## AlAs ((110) face, n-type, atomically clean surface, with Au, 300 K)
Experimental results
Schottky barrier for electrons: 1.2 eV

## In0.52Al0.48As (n-type, intimate contact, with In)
Experimental results
Schottky barrier for electrons: 0.91 eV

## Si ((100) face, n-type, epitaxial, tentatively 6-fold interface, with NiSi2)
Experimental results
Schottky barrier for electrons: 0.4 eV

## SiC (P63mc, (0001) face, 6H, n-type, Si face, with Ti, 300 K)
Experimental results
Schottky barrier for electrons: 0.75 eV

## ZnO ((000-1) face, longer remote oxygen plasma clean, ideality factor 1.51, with Au, 298 K)
Experimental results
Schottky barrier for electrons: 0.51 eV

## Si ((001) face, degenerate n-type Bi2Se3 contact, with Bi2Se3)
Experimental results
Schottky barrier for electrons: 0.34 eV

## GaAs (n-type, without image-force lowering, with W)
Experimental results
Schottky barrier for electrons: 0.77 eV

## In0.1Ga0.9N (film, 6e+17 carriers per cm³, n-type, as-deposited contact, with Ir)
Experimental results
Schottky barrier for electrons: 0.81 eV

## GaAs (film, n-type Se-doped epilayer, Ti capped with Au, with Ti)
Experimental results
Schottky barrier for electrons: 0.72 eV

## Si (n-type, effective barrier after annealing at 450 C, with Al)
Experimental results
Schottky barrier for electrons: 0.71 eV

## Si ((111) face, clean cleaved surface, with Al)
Experimental results
Schottky barrier for electrons: 0.7 eV

## GaAs ((100) face, n-type, CE surface, with Al, 300 K)
Experimental results
Schottky barrier for electrons: 0.83 eV

## GaAs (film, (100) face, n-type, Sn-doped, MBE-grown, no H2S exposure, with Al)
Experimental results
Schottky barrier for electrons: 0.76 eV

## SiC (P63mc, (0001) face, 6H, laterally homogeneous, extrapolated to n=1, with Pt)
Experimental results
Schottky barrier for electrons: 1.31 eV

## SiC (P63mc, 6H, n-type, Si-face, with Mg)
Experimental results
Schottky barrier for electrons: 0.3 eV

## SiO2 (amorphous, film, metal Fermi level to oxide conduction band edge, with Al)
Experimental results
Schottky barrier for electrons: 3.2 eV

## Si (n-type, with MnSi)
Experimental results
Schottky barrier for electrons: 0.76 eV

## Si (n-type, approximate, with WSi2)
Experimental results
Schottky barrier for electrons: 0.65 eV

## SiC (P63mc, (000-1) face, 4H, C face, zero-field barrier, with Au)
Experimental results
Schottky barrier for electrons: 1.88 eV

## Ge (n-type, highest reported value, with Au, 300 K)
Experimental results
Schottky barrier for electrons: 0.59 eV

## CdS (n-type; average where reported values spread, with Cu, 300 K)
Experimental results
Schottky barrier for electrons: 0.5 eV

## SiC (6H, 300 K value of linear temperature fit, with Co, 300 K)
Experimental results
Schottky barrier for electrons: 1.39 eV

## CdTe (n-type, highest reported value, with Ag, 300 K)
Experimental results
Schottky barrier for electrons: 0.8 eV

## SiC (R3m, 15R, n-type, terraced surface, with Ag)
Experimental results
Schottky barrier for electrons: 1.45 eV